Reported measurements

Researchers measured Pt0.697Ir0.303 (composition converted from weight percent) and found that its density is 21.7 g/cm³. Researchers measured NbC (theoretical density) and found that its density is 7.78 g/cm³. Researchers measured FeCl3 (molysite) and found that its density is 2.904 g/cm³. Researchers measured BaThO3 (given as specific gravity) and found that its density is 7.66 g/cm³. Researchers measured BaMg(CO3)2 (R32, powder, norsethite, X-ray density) and found that its density is 3.838 g/cm³. When C (graphite, highly oriented pyrolytic graphite) is measured, the density is 2.25 g/cm³. Researchers measured C (graphite, crystal specific gravity) and found that its density is 2.25 g/cm³. Researchers measured Mg2TiO4 (cubic) and found that its density is 3.52 g/cm³.